- MgF2 (298 K): heat capacity (experimental) 63.62 J/(mol K)
- SrTiO3 (300 K): heat capacity (experimental) 100 J/(mol K)